{"formula": "Mg3B2(OH)6(PO4)2(H2O)6 (P-1, at 589 nm, lünebergite, middle principal value)", "source": "measured", "refractive index": 1.5}
{"formula": "Fe2(SO4)3(H2O)9 (at 589 nm, greatest principal value)", "source": "measured", "refractive index": 1.6}
{"formula": "NaMnFe2(PO4)3 (C2/c, at 589 nm, alluaudite, natural sample, Fe/Mn = 2.29, greatest principal value)", "source": "measured", "refractive index": 1.8}
{"formula": "(CaSO4)2H2O (C2, at 589 nm, bassanite, in the basal plane)", "source": "measured", "refractive index": 1.6}